Experimental results

- Ca4.88Co0.12Ta2TiO12 (ceramic, complex perovskite, at microwave frequency (about 4 GHz)): static permittivity (lab-measured) 36
- ZnS (F-43m, zincblende, at about 100 MHz): static permittivity (lab-measured) 7.7
- SiC (P63mc, 6H, in the basal plane, 300 K): static permittivity (lab-measured) 9.7
- SiO2 (amorphous, film, thermal oxide, at 1 MHz): static permittivity (lab-measured) 3.9